Values from experiment

Experiment gives Cu0.64Y3Sn1.09S7 (hexagonal) a unit cell of a = 9.69 Å, c = 6.17 Å.
Experiment gives KBr (host lattice for dilute Eu2+ doping) a unit cell of a = 6.6 Å.
Experiments find that Rb3B3O4(OH)4(H2O)2 has a unit cell of a = 7.9 Å, b = 13.95 Å, c = 9.28 Å.
Experiment gives Pu (δ', tetragonal, body-centred cell, 743 K) a unit cell of a = 3.33 Å, c = 4.46 Å.
Experiments find that KGdP4O12 (α) has a unit cell of a = 7.23 Å, b = 8.35 Å, c = 7.92 Å.
Experiments find that RbMnF3 (Pm-3m, cubic perovskite, 300 K) has a unit cell of a = 4.24 Å.
Experiments find that PbPo (Fm-3m, NaCl type, 298 K) has a unit cell of a = 6.59 Å.
Experiments find that Ag2Hg3GeS6 (tetragonal) has a unit cell of a = 14.62 Å, c = 20.8 Å.